Experimental results

As measured, SiC (ceramic, hexagonal, wurtzite type) is found to have a linear thermal expansion coefficient of 4.3 10⁻⁶/K.

SiC (P63mc, 6H) was studied experimentally, and its linear thermal expansion coefficient equals 3.4 10⁻⁶/K.

As measured, Si3N4 (ceramic, representative engineering ceramic) is found to have a linear thermal expansion coefficient of 4 10⁻⁶/K.

As measured, ZrO2 (monoclinic, 99.7% purity, along c, 1073 to 1273 K) is found to have a linear thermal expansion coefficient of 14 10⁻⁶/K.

As measured, SiO2 (amorphous, fused quartz tube) is found to have a linear thermal expansion coefficient of 0.51 10⁻⁶/K.

Pr (polycrystal, α, 298 K) was studied experimentally, and its linear thermal expansion coefficient equals 6.7 10⁻⁶/K.

Ga (orthorhombic, along b, 273 to 293 K) was studied experimentally, and its linear thermal expansion coefficient equals 32 10⁻⁶/K.

Ti (774 K) was studied experimentally, and its linear thermal expansion coefficient equals 9.1 10⁻⁶/K.

As measured, SiO2 (α-quartz, in the basal plane, 298 K) is found to have a linear thermal expansion coefficient of 12 10⁻⁶/K.

As measured, Al4Cu9 (body-centred cubic) is found to have a linear thermal expansion coefficient of 18 10⁻⁶/K.

Cu (along a) was studied experimentally, and its linear thermal expansion coefficient equals 17 10⁻⁶/K.

U (α, orthorhombic, along b, 298 to 398 K) was studied experimentally, and its linear thermal expansion coefficient equals -1.5 10⁻⁶/K.